Values from experiment

formula & method & elastic constant C44 [GPa] \\
\hline
NaI (Fm-3m, rocksalt) & experiment & 7.34 \\
Ir (Fm-3m, fcc, 298 K) & experiment & 270 \\
C (Fd-3m, diamond, 298 K) & experiment & 575.8 \\
KCl0.55Br0.45 (303 K) & experiment & 5.7 \\
PbTiO3 (tetragonal) & experiment & 69 \\
FeS2 (pyrite, 473 K) & experiment & 102.6 \\
Hg (solid, 83 K) & experiment & 12.9 \\
CaCO3 (aragonite, 298 K) & experiment & 41.3 \\
Te (P3121, trigonal, adiabatic) & experiment & 31.4 \\
Mn3Al2Si3O12 (Ia-3d, spessartite, garnet, 95 mol% spessartite, 298 K) & experiment & 95.2 \\
Fe (Im-3m, bcc, 573 K) & experiment & 111.1 \\
NaBr (Fm-3m, NaCl type, 298 K) & experiment & 10.15 \\
Ge (Fd-3m, diamond structure) & experiment & 67.3 \\
Cd (P63/mmc, hcp, 293 K) & experiment & 20.1 \\
LiF (293 K) & experiment & 62.8 \\
InP (F-43m, cubic ZnS structure) & experiment & 46 \\
Ni2MnGa (Fm-3m, L2_1 austenite, near-stoichiometric, 300 K) & experiment & 102 \\
SiO2 (α-quartz) & experiment & 57.9 \\
H2O (ice, 250 K) & experiment & 2.75 \\
AlSb (F-43m, ZnS type, adiabatic) & experiment & 41.3 \\
Bi (adiabatic, 298 K) & experiment & 11.23 \\
MgAl2O4 (Fd-3m, spinel, adiabatic, synthetic crystal, 298 K) & experiment & 154.8 \\
NaNO3 (R-3c, nitratine, 298 K) & experiment & 11.3 \\
GaSb (F-43m, zinc blende, 296 K) & experiment & 43.22 \\